According to lab measurements, Na2Mo2O7 (298 K) has a formation enthalpy of -2245.1 kJ/mol. According to lab measurements, VO (298 K) has a formation enthalpy of -426.8 kJ/mol. In the laboratory, ZnCO3 (hexagonal, 298 K) shows a formation enthalpy of -818 kJ/mol. In the laboratory, UOBr2 (298 K) shows a formation enthalpy of -977.8 kJ/mol.